Experimental results

- Tl2Cu(CO3)2: unit cell (experimental) a = 7.583 Å, b = 9.799 Å, c = 9.119 Å